Tb0.6Y0.4Ni2B2C (for Tb, in the basal plane) by measurement -> effective paramagnetic moment 9.65 μB
GdCu2Si2 (for Gd) by measurement -> effective paramagnetic moment 8.03 μB
MgAl0.2Mn1.8O4 (tetragonal spinel, for Mn) by measurement -> effective paramagnetic moment 4.83 μB
Eu2O3 (for Eu, 298 K) by measurement -> effective paramagnetic moment 3.32 μB
HoB4 (powder, for Ho) by measurement -> effective paramagnetic moment 10.5 μB
Mn2(SO4)3 (for Mn) by measurement -> effective paramagnetic moment 5.19 μB
LuMnO3 (P63cm, hexagonal, for Mn) by measurement -> effective paramagnetic moment 5.2 μB
Er2(SO4)3(H2O)8 (from room-temperature susceptibility, Curie law without Weiss constant, for Er, 298 K) by measurement -> effective paramagnetic moment 9.6 μB